Reported measurements

formula, source, bulk modulus [GPa]
NiS, experimental, 156
"CsBr (isothermal, 298 K)", experimental, 14.57
"PbTiO3 (powder, tetragonal perovskite, Birch-Murnaghan fit, K0' fixed at 4, 298 K)", experimental, 82.4
"CoO (adiabatic, 298 K)", experimental, 183.3
Nb (isothermal), experimental, 175.7
"Fe (P63/mmc, hcp, extrapolated to zero pressure from high-pressure equation of state; phase unstable at ambient)", experimental, 165
"Gd3Ga5O12 (garnet, Hill average of single-crystal constants, adiabatic, 298 K)", experimental, 171.9
"AgBr (bromyrite, isothermal)", experimental, 38.2